Experimental results

compound, source, size of the conduction band offset [eV]
"ZnSe (amorphous Si on cleaved ZnSe, with Si, ZnSe's edge is higher)", experimental, 0.22
"Ga2O3 (C2/m, (010) face, β, SiO2 by plasma CVD, with SiO2, SiO2's edge is higher)", experimental, 3.1
"Al2O3 (film, ALD film, with GaN, Al2O3's edge is higher)", experimental, 2.1
Si (with SiO2), experimental, 3.4
"CuInSe2 ((011) face, chalcopyrite, CdS deposited at room temperature, non-reactive interface, with CdS, 298 K)", experimental, 0.7
"CuBr (with GaAs, CuBr's edge is higher)", experimental, 0.74
"Si (film, thermal oxide on (001) p-type Si, not implanted, with SiO2, SiO2's edge is higher)", experimental, 2.93
"ZrO2 (film, PLD film, with Ge, ZrO2's edge is higher)", experimental, 1.79
"Si (amorphous, film, hydrogenated amorphous Si (a-Si:H, n-type) on crystalline Si (p-type), with Si)", experimental, 0.15
"SiO2 (amorphous, film, (100) face, conventionally prepared thermal oxide, with Si)", experimental, 3.2
"GaAs (with Ga0.51In0.49P, Ga0.51In0.49P's edge is higher)", experimental, 0.231
"CaO (film, with GaN, CaO's edge is higher)", experimental, 2.5
Ge (with HfO2), experimental, 2.2
"Al2O3 (film, sputtered 8 nm oxide on p-type Si, with Si, Al2O3's edge is higher)", experimental, 2.78
"Si (with LaAlO3, LaAlO3's edge is higher)", experimental, 2.4
"InAs (with InP, InP's edge is higher)", experimental, 0.5
"Si (with SiO2, SiO2's edge is higher, 298 K)", experimental, 3.25
"GaSb ((110) face, amorphous Ge on GaSb(110), staggered gaps, with Ge)", experimental, 0.2
ZrO2 (with Si), experimental, 1.76
"In0.52Al0.48As (with In0.7Ga0.3As, In0.52Al0.48As's edge is higher)", experimental, 0.62
"In0.52Al0.48As (lattice matched to InP, with In0.53Ga0.47As)", experimental, 0.5
"Si (approximate, thermally grown oxide, with SiO2, SiO2's edge is higher)", experimental, 3.1
"AlN (film, evaluated from XPS band alignment, with Si, AlN's edge is higher)", experimental, 2.3
"In0.53Ga0.47As (low temperature, near 0 K, with InP, InP's edge is higher)", experimental, 0.252
"CdTe (from measured band energies plus literature band gaps, with TiO2, CdTe's edge is higher)", experimental, 0.7
"BeTe (type II alignment, with ZnSe)", experimental, 2.3
"InAs (InAs Gamma minimum to AlSb X minima, with AlSb, AlSb's edge is higher)", experimental, 1.35
"Ga2O3 (SiO2 by PECVD, with SiO2, SiO2's edge is higher)", experimental, 3.1
"In0.53Ga0.47As (with AlAs, AlAs's edge is higher, 300 K)", experimental, 1
"SiO2 (amorphous, with Si)", experimental, 3.1
"Lu2O3 (film, with Ge, Lu2O3's edge is higher)", experimental, 2.1
"Gd2O3 (film, with Si)", experimental, 3.1